Values from experiment

As measured, Mo0.2Ni0.8 (polycrystal, for Mo, 1223 to 1573 K) is found to have an activation energy of diffusion of 210.6 kJ/mol.
As measured, Fe0.979Cr0.021 (for Cr, 1073 to 1673 K) is found to have an activation energy of diffusion of 244.5 kJ/mol.
UO2 (polycrystal, 3He, implanted, for He) was studied experimentally, and its activation energy of diffusion equals 135 kJ/mol.
Sn (for Cd, along [100], 460 to 500 K) was studied experimentally, and its activation energy of diffusion equals 113 kJ/mol.
As measured, Ni46.8Al53.2 (Pm-3m, B2, for Ni, 1050 to 1500 K) is found to have an activation energy of diffusion of 287 kJ/mol.
As measured, Ti (Im-3m, β, listed as inter-diffusion, for Fe, 1242 to 1918 K) is found to have an activation energy of diffusion of 132.3 kJ/mol.
Er (P63/mmc, hcp (A3), for Er, in the basal plane, 1475 to 1685 K) was studied experimentally, and its activation energy of diffusion equals 302.6 kJ/mol.
Co (for Fe, 1396 to 1573 K) was studied experimentally, and its activation energy of diffusion equals 249 kJ/mol.
Fe (for H) was studied experimentally, and its activation energy of diffusion equals 7.1 kJ/mol.
Fe0.9872Mn0.0128 (polycrystal, fcc, for Ni) was studied experimentally, and its activation energy of diffusion equals 279.8 kJ/mol.
W (bcc, for W) was studied experimentally, and its activation energy of diffusion equals 586 kJ/mol.
Ti (P63/mmc, α, approximate, for Fe) was studied experimentally, and its activation energy of diffusion equals 110 kJ/mol.
As measured, Ni (dilute, for Si) is found to have an activation energy of diffusion of 271 kJ/mol.
As measured, UO2 (for O, 723 to 873 K) is found to have an activation energy of diffusion of 124.35 kJ/mol.
As measured, Pd (fcc, for H) is found to have an activation energy of diffusion of 22.2 kJ/mol.
As measured, PbSe (5e+19 carriers per cm³, n-type, for Pb, 673 to 1073 K) is found to have an activation energy of diffusion of 155 kJ/mol.